Measured properties

formula	density (measured) [g/cm³]
Nb4Si	8.01
ZnS (P63mc, wurtzite, natural mineral)	4.09
SiO2 (amorphous, dense gel-derived silica (type V))	2.2
AsSe1.5 (amorphous, vitreous)	4.55
Ba(UO2)2V2O8(H2O)5 (Pbcn, francevillite, calculated from X-ray cell)	4.46
CdY2S4 (Fd-3m, spinel, X-ray density)	3.94
MgGa2O4 (spinel)	5.298
ZnPb(SCN)4 (orthorhombic)	2.97
Zn3As2	5.6
K2SiF6 (hieratite, cubic)	2.665
CuSbS2 (Pnma, chalcostibite, natural mineral)	4.95
B53N (tetragonal, I-tetragonal boron type)	2.404
Ce3Fe0.5SnS7 (hexagonal, calculated from lattice parameters)	4.878
CoPtI6(H2O)9	3.618
Co0.070Pd0.930 (composition converted from weight percent, 293 K)	11.8
Bi2MoO6 (γ'', orthorhombic, metastable)	7.85
P (δ (orthorhombic))	2.69
Li3BN2 (α, tetragonal, experimental density)	1.75
PbZn2(AsO4)2(H2O)2 (helmutwinklerite, triclinic, measured specific gravity)	5.3
Al(OH)3 (gibbsite, triclinic)	2.42
SiO2 (amorphous, shock-amorphised quartz, 360 kbar)	2.22
UO2.201	10.98
ZnS (F-43m, powder, sphalerite, calculated from lattice parameter, 293 K)	4.0914
LiIO3 (α, 293 K)	4.5
Cu2FeSnSe4 (tetragonal, X-ray density)	5.59
CuCl2 (monoclinic)	3.4
NpAl3	6.817
LiAlSi2O6 (spodumene, specific gravity of natural mineral)	3.2
KCl (given as specific gravity, 293 K)	1.984
MgO	3.584
KCa4Si8O20F(H2O)8 (apophyllite, specific gravity of mineral)	2.3
P (black, orthorhombic, 295 K)	2.69